Values from experiment

Measurements on Pd (in tension) yield a Young's modulus of 110 GPa.
By experiment, one obtains for Be (polycrystal, commercial QVM grade) a Young's modulus of 305 GPa.
Measurements on BN (cubic) yield a Young's modulus of 890 GPa.
Measurements on Ti (α cph) yield a Young's modulus of 114 GPa.
By experiment, one obtains for AlN (ceramic) a Young's modulus of 315 GPa.
By experiment, one obtains for Mo (300 K) a Young's modulus of 326.4 GPa.
Measurements on Au (drawn) yield a Young's modulus of 78.6 GPa.
By experiment, one obtains for Au (maximum over crystal directions, 298 K) a Young's modulus of 116.7 GPa.
By experiment, one obtains for Ta (quasi-isotropic, 298 K) a Young's modulus of 183.69 GPa.
Measurements on (ZrO2)0.9(Sc2O3)0.1 (ceramic, sintered at 1550 C, taken as approximately fully dense, 298 K) yield a Young's modulus of 222 GPa.
By experiment, one obtains for Mo (polycrystal, powder metallurgy, static, 298 K) a Young's modulus of 315.88 GPa.
By experiment, one obtains for SiC (ceramic, fully dense) a Young's modulus of 440 GPa.
Measurements on Mo (wire filament) yield a Young's modulus of 331 GPa.
Measurements on SiO2 (amorphous, silica fibre) yield a Young's modulus of 72 GPa.
By experiment, one obtains for Al (derived from single-crystal elastic compliances, along [100]) a Young's modulus of 63.7 GPa.
Measurements on Cu3Sn (ε) yield a Young's modulus of 133 GPa.